Experimental results

When CoCl2 (R-3m, CdCl2 type) is measured, the Curie-Weiss temperature is 38.1 K.
When ErAl2 is measured, the Curie-Weiss temperature is 16 K.
Researchers measured CsNiFeF6 (effective value from linear 1/chi only between 5.35 and 6 K, just above spin-glass freezing; not the high-temperature Curie-Weiss fit) and found that its Curie-Weiss temperature is 5.23 K.
Researchers measured CeSn3 (Curie-Weiss fit below 3 K only) and found that its Curie-Weiss temperature is -6.8 K.
When Ho (hcp) is measured, the Curie-Weiss temperature is 88 K.
Researchers measured Ho (P63/mmc, hcp) and found that its Curie-Weiss temperature is 87 K.
Researchers measured TmAu3 (Pmmn, polycrystal, TiCu3 type, Curie-Weiss fit 200-300 K) and found that its Curie-Weiss temperature is 26.3 K.
Researchers measured Mn1.8Al0.2O3 (Ia-3, β-Mn2O3 type, cubic, fit between about 100 and 300 K) and found that its Curie-Weiss temperature is -140 K.
When BiCrO3 (C2/c, fit 250-400 K) is measured, the Curie-Weiss temperature is -351 K.
Researchers measured TmAs (Fm-3m, NaCl type) and found that its Curie-Weiss temperature is -2 K.
Researchers measured Ce5Si3 (I4/mcm, Cr5B3 type, for Ce) and found that its Curie-Weiss temperature is -50 K.
Researchers measured K2Re(NCS)6 and found that its Curie-Weiss temperature is -149 K.
When PrBa2Cu3O7 (oxygen deficiency delta unspecified; Curie-Weiss fit) is measured, the Curie-Weiss temperature is -5.25 K.
Researchers measured NpCo2 (Fd-3m, MgCu2 type) and found that its Curie-Weiss temperature is -160 K.
Researchers measured PrB6 and found that its Curie-Weiss temperature is -50 K.
Researchers measured K2IrCl6 and found that its Curie-Weiss temperature is -32 K.
Researchers measured Li4MgReO6 (C2/m) and found that its Curie-Weiss temperature is -166 K.
When YbAlO3 (powder, Curie-Weiss fit below 700 K) is measured, the Curie-Weiss temperature is -99 K.
When Co(NH4)2(SO4)2(H2O)6 (K2 magnetic axis, Curie-Weiss law down to 0.2 K, along K2) is measured, the Curie-Weiss temperature is -0.017 K.
Researchers measured TbCoSi2 (Cmcm, CeNiSi2 type) and found that its Curie-Weiss temperature is -18 K.
Researchers measured HgCr2O4 (spinel) and found that its Curie-Weiss temperature is -32 K.
When Y0.93Ca0.07MnO3 (Pnma, powder, orthorhombic perovskite, second linear region, fit 46-210 K) is measured, the Curie-Weiss temperature is -68 K.
Researchers measured CeRh2Si2 and found that its Curie-Weiss temperature is -81 K.
Researchers measured Ni2GeO4 and found that its Curie-Weiss temperature is 0 K.
When TbH1.95 is measured, the Curie-Weiss temperature is -11 K.
Researchers measured LaMnO3 (cubic, Mn4+-free, annealed in CO2-Ar-H2, fit above structural transition) and found that its Curie-Weiss temperature is 270 K.
Researchers measured MgNi1.8Zn0.2 (P63/mmc, MgNi2 type, from interpolated susceptibility data, 81-293 K, no diamagnetic correction) and found that its Curie-Weiss temperature is -188 K.
When NdAlO3 (Curie-Weiss fit 80-300 K) is measured, the Curie-Weiss temperature is -45 K.
Researchers measured Ni3B2O6 (Pnnm, polycrystal, kotoite) and found that its Curie-Weiss temperature is -5 K.
Researchers measured PuP and found that its Curie-Weiss temperature is 130 K.
When MnTe (hexagonal layer) is measured, the Curie-Weiss temperature is -690 K.
When TmRu2Ge2 is measured, the Curie-Weiss temperature is -6 K.